Measured properties

Experiment gives RbF (Fm-3m, NaCl structure, 298 K) a linear thermal expansion coefficient of 34 10⁻⁶/K.
Experiment gives TiC (273 to 1548 K) a linear thermal expansion coefficient of 8.02 10⁻⁶/K.